Zn (atomization enthalpy at 298 K, not 0 K, 298 K) by measurement -> cohesive energy 130.4 kJ/mol
Na (sublimation enthalpy) by measurement -> cohesive energy 107.8 kJ/mol
Ge (enthalpy of atomisation at 298.15 K, 298.15 K) by measurement -> cohesive energy 376.6 kJ/mol
Ag (Fm-3m, fcc, sublimation enthalpy at 298 K, 298 K) by measurement -> cohesive energy 284.9 kJ/mol
V (bcc, heat of atomization at 298 K, 298 K) by measurement -> cohesive energy 504 kJ/mol
Tm (standard enthalpy of atomisation) by measurement -> cohesive energy 232 kJ/mol
Si (standard enthalpy of atomization at 298 K, 298 K) by measurement -> cohesive energy 456 kJ/mol
Fe (standard atomisation enthalpy at 298 K, 298.15 K) by measurement -> cohesive energy 404.5 kJ/mol
Pb (standard enthalpy of atomization at 25 C, most stable form, 298 K) by measurement -> cohesive energy 194 kJ/mol
Nb (standard enthalpy of vaporization to monatomic gas at 298 K, 298 K) by measurement -> cohesive energy 733 kJ/mol
Cs (atomization energy) by measurement -> cohesive energy 76.6 kJ/mol
Eu (enthalpy of formation of the gas at 298 K, 298 K) by measurement -> cohesive energy 175.3 kJ/mol